Experimental results

By experiment, one obtains for Cr (at 2296 nm) a refractive index of 3.92.
By experiment, one obtains for Al (film, at 220 nm, evaporated opaque film) a refractive index of 0.14.
Measurements on Ge (at 1127 nm) yield a refractive index of 4.32.
By experiment, one obtains for Xe (film, at 632.8 nm, solid, multilayer film condensed on Ag(111), 50 K) a refractive index of 1.48.
By experiment, one obtains for CaF2 (Fm-3m, fluorite, mean visible light, rounded) a refractive index of 1.44.
By experiment, one obtains for BaZrSi3O9 (P-6c2, at 589 nm, bazirite, synthetic, in the basal plane) a refractive index of 1.6751.
By experiment, one obtains for ZnS (F-43m, at 589 nm, sphalerite) a refractive index of 2.38.
Measurements on AgCl (at 589 nm, chlorargyrite) yield a refractive index of 2.061.
Measurements on FeSiO3 (at 589 nm, clinoferrosilite, greatest principal value) yield a refractive index of 1.792.
By experiment, one obtains for KFe(SO4)2 (C2/m, at 589 nm, yavapaiite, least principal value) a refractive index of 1.593.
Measurements on Pb2SnO4 (at 589 nm, tetragonal, along c) yield a refractive index of 2.31.
Measurements on HgCl2 (Pnma, at 589 nm, middle principal value) yield a refractive index of 1.859.
By experiment, one obtains for BaB2O4 (R3c, at 1014 nm, β, in the basal plane) a refractive index of 1.6561.
Measurements on BeAlSiO4(OH) (P21/c, at 589 nm, euclase, greatest principal value) yield a refractive index of 1.672.
Measurements on Pb5Cl(AsO3)3 (at 589 nm, finnemanite, in the basal plane) yield a refractive index of 2.295.
By experiment, one obtains for SiO2 (amorphous, film, reactively sputtered in argon with 0.1% oxygen) a refractive index of 1.463.